Reported measurements

GaN (film, 5e+16 carriers per cm³, undoped n-type, AlN buffer on sapphire, Hall, 77 K) | lab-measured | electron mobility 500 cm²/(V s)
Ti4O7 (just above the transition near 150 K, 160 K) | lab-measured | electron mobility 4 cm²/(V s)
Bi2S3 (Pnma, polycrystal, 3.8e+19 carriers per cm³, orthorhombic, n-type, doped with 0.5 wt% SnCl4, Hall, 298 K) | lab-measured | electron mobility 31 cm²/(V s)
Sn (Fd-3m, α, diamond, 298 K) | lab-measured | electron mobility 2500 cm²/(V s)